Reported measurements

According to lab measurements, Cu2Pb7(SO4)4(SiO4)2(OH)2 (wherryite) has a monoclinic angle β of 91.42 °.

According to lab measurements, KPb(UO2)7O5(OH)7(H2O)8 (gauthierite) has a monoclinic angle β of 103.71 °.

In the laboratory, KDyP4O12 (α) shows a monoclinic angle β of 91.34 °.

According to lab measurements, DyBr3(H2O)6 (monoclinic) has a monoclinic angle β of 93.3 °.

According to lab measurements, CaZr4O9 (ϕ1) has a monoclinic angle β of 119.5 °.

In the laboratory, As2S3 (orpiment, mP20) shows a monoclinic angle β of 109.9 °.

In the laboratory, SiO2 (baddeleyite-type) shows a monoclinic angle β of 99.97 °.

According to lab measurements, Li3HfSe3 has a monoclinic angle β of 98.1 °.

In the laboratory, MgCO3(H2O)5 (monoclinic) shows a monoclinic angle β of 101.75 °.

According to lab measurements, Mn0.72Pb10.97Sb11.31S25.31Cl4.69O (monoclinic) has a monoclinic angle β of 106.37 °.

According to lab measurements, Mg5(CO3)4(OH)2(H2O)4 (hydromagnesite) has a monoclinic angle β of 114.5 °.

In the laboratory, (NH4)9H(P3O10)2(H2O)2 shows a monoclinic angle β of 112.2 °.

According to lab measurements, Ag2In2SiS6 has a monoclinic angle β of 109.25 °.

In the laboratory, MgSiF6(H2O)6 shows a monoclinic angle β of 99.8 °.

According to lab measurements, Ca3(SiO3OH)2(H2O)2 (afwillite) has a monoclinic angle β of 134.9 °.

In the laboratory, Se2Br2 (monoclinic, 253 K) shows a monoclinic angle β of 97.14 °.

According to lab measurements, Bi2NiMnO6 (ceramic, monoclinic double perovskite, 298 K) has a monoclinic angle β of 107.82 °.

In the laboratory, NH4Fe(CrO4)2 (α) shows a monoclinic angle β of 90.59 °.

In the laboratory, Tb2O3 (monoclinic) shows a monoclinic angle β of 100.1 °.

According to lab measurements, NaBSi2O5(OH)2 (searlesite) has a monoclinic angle β of 93.93 °.

In the laboratory, Na2MgSiO4 shows a monoclinic angle β of 89.97 °.

In the laboratory, RhF5 (monoclinic) shows a monoclinic angle β of 99.2 °.

In the laboratory, Nb17O42F (monoclinic) shows a monoclinic angle β of 116.2 °.

According to lab measurements, TaCl4 (monoclinic) has a monoclinic angle β of 134 °.